Laboratory data

compound & method & formation enthalpy [kcal/mol] \\
\hline
AlF3 (298 K) & experiment & -361 \\